Experimental results

Experiment gives W (at 5000 nm) a reflectance of 95.3 %.
Experiment gives Ag (at 300 nm, thick layer) a reflectance of 10 %.
Experiment gives Mn (at 1215 nm) a reflectance of 67.3 %.
Experiments find that Mn (at 1937 nm) has a reflectance of 73.8 %.
Experiment gives FeS2 (Pnnm, at 640 nm, marcasite, R1, lower of two polarisations, polished section) a reflectance of 47.8 %.
Experiments find that Ni (at 357 nm, polished surface) has a reflectance of 49 %.
Experiments find that Ag3AuTe2 (at 480 nm, petzite) has a reflectance of 42.1 %.
Experiment gives CdS (P63mc, at 700 nm, greenockite, polished section) a reflectance of 17.5 %.
Experiment gives HgS (F-43m, at 580 nm, metacinnabar, natural mineral, polished section) a reflectance of 25.2 %.
Experiments find that PtCu (at 546 nm, rhombohedral mineral, R1 of anisotropic section) has a reflectance of 62.8 %.
Experiments find that Ni (at 1000 nm) has a reflectance of 74 %.
Experiment gives Be (at 400 nm, polished, near-normal incidence) a reflectance of 48 %.